Measured properties

When Be (P63/mmc, hcp, inverse of observed compressibility) is measured, the bulk modulus is 125 GPa. Researchers measured MgSi2O4(OH)2 (phase D, fit below about 40 GPa, before hydrogen bond symmetrization, 298 K) and found that its bulk modulus is 173 GPa. When KCl is measured, the bulk modulus is 18.5 GPa. Researchers measured Ni3V2O8 (orthorhombic kagome staircase, third-order Birch-Murnaghan fit, 298 K) and found that its bulk modulus is 139 GPa. Researchers measured Ni (adiabatic) and found that its bulk modulus is 185.6 GPa. When Tb is measured, the bulk modulus is 39.9 GPa. Researchers measured MgO and found that its bulk modulus is 153 GPa. When SrF2 (220 K) is measured, the bulk modulus is 71.4 GPa. When Ca is measured, the bulk modulus is 17.2 GPa. When TeO2 (tetragonal, isothermal, Hill average from single-crystal constants, 298 K) is measured, the bulk modulus is 46.75 GPa. When K (isothermal) is measured, the bulk modulus is 2.97 GPa. When Tm2O3 (293 K) is measured, the bulk modulus is 130 GPa. Researchers measured Si3N4 (Fd-3m, γ, spinel) and found that its bulk modulus is 290 GPa. When NiZr2 (I4/mcm, CuAl2 type (C16), extrapolated to 0 K, 0 K) is measured, the bulk modulus is 119 GPa. When Rb (cubic, 298 K) is measured, the bulk modulus is 2.6 GPa. Researchers measured C (Fd-3m, diamond) and found that its bulk modulus is 442 GPa.